In the laboratory, Zn0.99Fe0.01O (P63mc, film, wurtzite, nominal composition, optical transmission) shows an optical gap of 3.23 eV.
According to lab measurements, Ti0.991V0.009O2 (I41/amd, powder, anatase, 0.9 at% V-doped, nominal, UV-Vis diffuse reflectance) has an optical gap of 2.4 eV.
According to lab measurements, In2O3 (film, doped with 1.5 at% Eu (Eu/In), direct transition, Tauc plot) has an optical gap of 4.09 eV.
In the laboratory, CdSe (F-43m, zinc blende) shows an optical gap of 1.7 eV.
In the laboratory, MgBi2O6 (diffuse reflectance) shows an optical gap of 1.8 eV.
According to lab measurements, LiNbO3 (amorphous, film, direct transition, as-grown in Ar(90%)+O2(10%), optical absorption) has an optical gap of 4.0 eV.
According to lab measurements, Si (amorphous, film, approximate; solar-cell a-Si, normally hydrogenated) has an optical gap of 1.75 eV.
According to lab measurements, CdS (film, electrodeposited, annealed) has an optical gap of 2.52 eV.
According to lab measurements, FeSi2 (film, β, direct, from alpha^2 extrapolation, sputtered film, near-infrared absorption) has an optical gap of 0.85 eV.
In the laboratory, ZnO (film, ZnS film oxidised in air at 400 C) shows an optical gap of 3.16 eV.
In the laboratory, RuAsS (P21/c, arsenopyrite type, approximate, diffuse reflectance, 298 K) shows an optical gap of 1.2 eV.
According to lab measurements, ZrS3 (ZrSe3 type, indirect exciton gap, E perpendicular to b, optical absorption) has an optical gap of 2.08 eV.
According to lab measurements, BaMoO4 (I41/a, powder, scheelite, ball-milled 30 min at 850 rpm, crystallite size 27 nm, UV-Vis absorption) has an optical gap of 4.47 eV.
According to lab measurements, ZnO (film, ZnS film oxidised in oxygen-argon at 400 C) has an optical gap of 3.22 eV.
According to lab measurements, CuAlTe2 (300 K) has an optical gap of 2.06 eV.
According to lab measurements, CdO has an optical gap of 2.2 eV.
According to lab measurements, GeBi2Te4 (R-3m, 298 K) has an optical gap of 0.23 eV.
In the laboratory, InN (film, 2e+20 carriers per cm³, hexagonal, direct transition assumed, heavily n-type, weak absorption tail, optical absorption) shows an optical gap of 1.46 eV.
According to lab measurements, CdTe (polycrystal, absorption edge of solar cell absorber, 298 K) has an optical gap of 1.45 eV.
According to lab measurements, SnO2 (P42/mnm, film, rutile, 200 nm sputtered film, annealed 500 °C in air, Tauc plot) has an optical gap of 4.16 eV.
In the laboratory, Cs2TiBr6 (film, as-deposited) shows an optical gap of 1.8 eV.
In the laboratory, GeTe2 (film, annealed at 120 °C, partly crystallised, Tauc plot) shows an optical gap of 0.81 eV.
In the laboratory, SnS (film, orthorhombic, direct, chemical bath deposited at 70 °C) shows an optical gap of 1.3 eV.
According to lab measurements, V2O5 (film, spray pyrolysis, lowest substrate temperature) has an optical gap of 2.46 eV.